Experimental results

composition & method & unit cell \\
\hline
Pd (Fm-3m, fcc, 293 K) & experiment & a = 3.883 Å \\
BaSi3Al2O10(H2O)4 (edingtonite, orthorhombic) & experiment & a = 9.56 Å, b = 9.68 Å, c = 6.53 Å \\
NdRbP4O12 (I-43d, cubic) & experiment & a = 15.241 Å \\
NiFe0.15Cr1.85O4 (polycrystal, spinel, 298 K) & experiment & a = 8.312 Å \\
Ca4.94Mg0.06(PO4)3OH (powder, apatite, 0.27 wt% Mg, may contain lattice water) & experiment & a = 9.417 Å, c = 6.867 Å \\
Ba7.99Ga15.28In0.60Sn30.12 (I-43m, type-VIII clathrate, 300 K) & experiment & a = 11.621 Å \\
Tl2PbGeS4 (monoclinic) & experiment & c = 10.477 Å \\
Sm2S3 (cubic) & experiment & a = 8.448 Å \\
Ge3.5Sn3.5Sb2Te10 (cubic, quenched metastable high-temperature phase) & experiment & a = 6.124 Å \\
Al67Si4.5Cr28.5 (P63/mmc, λ, hexagonal) & experiment & a = 28.4 Å, c = 12.4 Å \\
Er4S3(Si2O7) (tetragonal) & experiment & c = 13.473 Å \\
Sr5(PO4)3OH (apatite) & experiment & a = 9.78 Å \\